| formula | effective paramagnetic moment [μB], measured |
|---|---|
| YbBe13 (Fm-3c, NaZn13 type, for Yb) | 4 |
| La2NiO4 (Curie-Weiss region below 100 K, for Ni) | 1.8 |